formula, source, Knoop hardness [GPa]
"YbB6 (polycrystal, load 980 mN)", experimental, 18.63
TiB2 (298 K), experimental, 32